[experimental] Si (infrared transmission band): refractive index = 3.4
[experimental] SiO2 (at 1957 nm, quartz, in the basal plane): refractive index = 1.5
[experimental] SiO2 (at 589 nm, high (β) quartz, average over directions, high-temperature form): refractive index = 1.5
[experimental] Al2O3 (R-3c, corundum, ruby, along c): refractive index = 1.8
[experimental] MgZnF4 (at 589 nm, in the basal plane): refractive index = 1.4
[experimental] Li2Si2O5: refractive index = 1.6
[experimental] Be2SiO4 (R-3, at 589 nm, phenacite, along c): refractive index = 1.7
[experimental] MgO (Fm-3m, at 656 nm, periclase, rock-salt): refractive index = 1.7
[experimental] Sb3Al5O14(OH)2 (at 589 nm, bahianite, middle principal value): refractive index = 1.9
[experimental] Mo (at 488 nm): refractive index = 3.3
[experimental] BaTiO3 (at 633 nm, cubic, above Curie temperature of 120 C): refractive index = 2.4
[experimental] CsI (at 30000 nm): refractive index = 1.7
[experimental] CuSO4(H2O)5 (at 431 nm, greatest principal value): refractive index = 1.6
[experimental] BaZnF4 (at 1060 nm, greatest principal value): refractive index = 1.5
[experimental] La2O3 (film, at 250 nm): refractive index = 2.1
[experimental] Ge (at 413 nm, bulk sample): refractive index = 4.2